Values from experiment

As measured, Co2B2O5 (at 589 nm, least principal value) is found to have a refractive index of 1.82.

As measured, KH2AsO4 (at 546 nm, tetragonal (-42m), in the basal plane) is found to have a refractive index of 1.571.

Co (at 650 nm) was studied experimentally, and its refractive index equals 2.35.

NaClO3 (at 656.3 nm, 298 K) was studied experimentally, and its refractive index equals 1.513.

PbCO3 (Pnma, at 578.2 nm, cerussite, greatest principal value) was studied experimentally, and its refractive index equals 2.0762.

PbTe (film, at 2500 nm, indicative, varies with preparation) was studied experimentally, and its refractive index equals 5.814.

As measured, CsRh(SO4)2(H2O)12 (at 589 nm, alum) is found to have a refractive index of 1.5077.

As measured, Gd2(MoO4)3 (at 1064 nm, least principal value) is found to have a refractive index of 1.8141.